Researchers measured Co3(PO4)2 (monoclinic) and found that its unit cell is a = 7.557 Å, b = 8.365 Å, c = 5.067 Å.
When Cu2GeSe3 (tetragonal) is measured, the unit cell is c = 5.482 Å.